Measured properties

[measured] HgSe (F-43m, zincblende, 4.2 K): gap (negative if inverted) = -0.27 eV
[measured] HgTe (F-43m, zincblende, 300 K): gap (negative if inverted) = -0.16 eV
[measured] HgTe (approximate, inverted gap): gap (negative if inverted) = -0.3 eV
[measured] HgS (black form): gap (negative if inverted) = -0.3 eV